Laboratory data

## GaN (film, with Ni)
Experimental results
Schottky barrier for electrons: 0.91 eV

## GaAs (vacuum cleaved, with Al, 77 K)
Experimental results
Schottky barrier for electrons: 0.88 eV

## Si ((100) face, epitaxial (100) silicide, 8-fold interface, 1x2 reconstructed, with CoSi2)
Experimental results
Schottky barrier for electrons: 0.71 eV

## GaAs ((100) face, effective, 0.1 V reverse bias, n-type, HCl-treated surface, NH4OH step first, with Ni)
Experimental results
Schottky barrier for electrons: 0.76 eV

## SiC (P63mc, (0001) face, 4H, annealed at 300 C, with Pd)
Experimental results
Schottky barrier for electrons: 0.89 eV

## Si (n-type Si, with Pd2Si)
Experimental results
Schottky barrier for electrons: 0.71 eV

## ZnO (nonpolar face, vacuum-cleaved, with Cu)
Experimental results
Schottky barrier for electrons: 0.45 eV

## Si (n-type Si, with NiSi2)
Experimental results
Schottky barrier for electrons: 0.67 eV

## SiC ((0001) face, 1e+16 carriers per cm³, 6H, n-type, Ti contact annealed at 700 C for 60 min, interface possibly reacted, with Ti)
Experimental results
Schottky barrier for electrons: 1 eV

## Si (without dopant segregation, with NiSi)
Experimental results
Schottky barrier for electrons: 0.65 eV

## CdTe (vacuum cleaved, with Au, 300 K)
Experimental results
Schottky barrier for electrons: 0.71 eV

## Si ((111) face, n-type, with Ag)
Experimental results
Schottky barrier for electrons: 0.69 eV

## In0.46Ga0.54P (film, n-type Si-doped, zero bias, extrapolated to 0 K, non-ideal diode with interface layer, with In)
Experimental results
Schottky barrier for electrons: 0.75 eV

## GaAs (with W, 298 K)
Experimental results
Schottky barrier for electrons: 0.71 eV

## Si (n-type, approximate, platinum silicide contact formed by heat treatment, with Pt)
Experimental results
Schottky barrier for electrons: 0.85 eV

## AlAs (vacuum-cleaved surface, with Pt, 298 K)
Experimental results
Schottky barrier for electrons: 1 eV

## CdTe (vacuum cleaved, with Pt, 300 K)
Experimental results
Schottky barrier for electrons: 0.58 eV

## GaN ((000-1) face, chemically cleaned, air-exposed surface, with Pt)
Experimental results
Schottky barrier for electrons: 0.9 eV

## Si (n-type Si, with FeSi2)
Experimental results
Schottky barrier for electrons: 0.68 eV

## CdTe (n-type; average where reported values spread, with Bi, 300 K)
Experimental results
Schottky barrier for electrons: 0.78 eV

## CdS (ceramic, Pt-black-loaded sinter electrode in aqueous solution pH 8.5, under hydrogen evolution, with Pt)
Experimental results
Schottky barrier for electrons: 0.17 eV

## GaAs ((110) face, n-type, clean UHV-cleaved surface, after 370 C anneal, with Ag, I-V)
Experimental results
Schottky barrier for electrons: 0.91 eV

## GaAs (n-type, before annealing, with Au)
Experimental results
Schottky barrier for electrons: 0.92 eV

## Si (n-type, local NiSi spikes in junction, with NiSi)
Experimental results
Schottky barrier for electrons: 0.65 eV